{"formula": "SiO2 (amorphous, film, CVD from TEOS at 700 C)", "source": "experimental", "density [g/cm³]": 2.2}